{"formula": "Na3Au(S2O3)2(H2O)2 (monoclinic)", "source": "experimental", "density [g/cm³]": 3.09}
{"formula": "Hf (hexagonal, 293 K)", "source": "experimental", "density [g/cm³]": 13.28}
{"formula": "CeN (cubic, theoretical (fully dense) density)", "source": "experimental", "density [g/cm³]": 8.09}
{"formula": "CsI3 (orthorhombic, 298 K)", "source": "experimental", "density [g/cm³]": 4.47}
{"formula": "K2SnCl6 (specific gravity)", "source": "experimental", "density [g/cm³]": 2.7}
{"formula": "S (average for the mineral)", "source": "experimental", "density [g/cm³]": 2.07}
{"formula": "Mg1.834Fe0.166SiO4 (olivine, 298 K)", "source": "experimental", "density [g/cm³]": 3.324}
{"formula": "LiAlB14 (Imma, MgAlB14 type, directly measured density; slightly off-stoichiometric)", "source": "experimental", "density [g/cm³]": 2.46}
{"formula": "HgGa2S4 (I-4)", "source": "experimental", "density [g/cm³]": 4.95}
{"formula": "PbB4O7 (Pmn21)", "source": "experimental", "density [g/cm³]": 5.85}
{"formula": "CaSO4 (Cmcm, anhydrite, calculated from X-ray cell)", "source": "experimental", "density [g/cm³]": 2.963}
{"formula": "Na (solid at the melting point, 370.6 K)", "source": "experimental", "density [g/cm³]": 0.9519}
{"formula": "NaMg2Fe5(SO4)7(OH)6(H2O)33 (R-3, slavikite, measured specific gravity)", "source": "experimental", "density [g/cm³]": 1.89}
{"formula": "CdO (crystalline)", "source": "experimental", "density [g/cm³]": 8.11}
{"formula": "TlCl (Pm-3m)", "source": "experimental", "density [g/cm³]": 7.005}
{"formula": "Os (293 K)", "source": "experimental", "density [g/cm³]": 22.56}
{"formula": "KMg2B11O19(H2O)9 (kaliborite)", "source": "experimental", "density [g/cm³]": 2.129}
{"formula": "K2CaU6O20(H2O)9 (rameauite, calculated from X-ray cell)", "source": "experimental", "density [g/cm³]": 5.55}
{"formula": "BeO (P63mc, ceramic, wurtzite, 298 K)", "source": "experimental", "density [g/cm³]": 3.02}
{"formula": "Sb2S3 (293 K)", "source": "experimental", "density [g/cm³]": 4.6}
{"formula": "BN (α (hexagonal))", "source": "experimental", "density [g/cm³]": 2.29}
{"formula": "Al2PO4(OH)3 (C2/m, augelite, given as specific gravity)", "source": "experimental", "density [g/cm³]": 2.69}
{"formula": "Bi (specific gravity of solid metal)", "source": "experimental", "density [g/cm³]": 9.75}
{"formula": "NaAlSi2O6(H2O) (Ia-3d, analcime)", "source": "experimental", "density [g/cm³]": 2.25}